Experimental results

## GaAs ((100) face, n-type, no interlayer, with Al)
Measured results
Schottky barrier for electrons: 0.84 eV

## SiC ((0001) face, 4H, as-grown epitaxial graphene contact with buffer layer, with C)
Measured results
Schottky barrier for electrons: 0.55 eV